Experimental results

compound	linear thermal expansion coefficient (experimental) [10⁻⁶/K]
CeB6 (Pm-3m, CaB6 type)	6.67